Au (resistivity) was studied experimentally, and its Debye temperature equals 175 K. As measured, Fe (from low-temperature heat capacity, calorimetric) is found to have a Debye temperature of 457 K. As measured, PbTe is found to have a Debye temperature of 125 K. Au (from low-temperature T^3 specific heat, calorimetric) was studied experimentally, and its Debye temperature equals 162 K. SnSe (Pnma, orthorhombic, 80 K) was studied experimentally, and its Debye temperature equals 210 K. NbC (per gram-atom of alloy, calorimetric) was studied experimentally, and its Debye temperature equals 761 K. As measured, KCoF3 (Pm-3m, perovskite, Hill average of measured single-crystal constants, elastic, 298 K) is found to have a Debye temperature of 438 K. As measured, NbNi2Al (Fm-3m, Heusler) is found to have a Debye temperature of 300 K. Pd (measured at about half the Debye temperature) was studied experimentally, and its Debye temperature equals 274 K. Cd (limit as T approaches 0 K) was studied experimentally, and its Debye temperature equals 209 K. As measured, ReO3 (cubic, from Hill average of single-crystal elastic constants, elastic, 300 K) is found to have a Debye temperature of 545 K. Hf (hcp (α), 0 K) was studied experimentally, and its Debye temperature equals 256 K. As measured, Tl (extrapolated to infinite temperature) is found to have a Debye temperature of 89 K. Ni (extrapolated to infinite temperature) was studied experimentally, and its Debye temperature equals 413 K. ZnGeAs2 (elastic) was studied experimentally, and its Debye temperature equals 263 K. Ag2S (α, monoclinic) was studied experimentally, and its Debye temperature equals 70 K.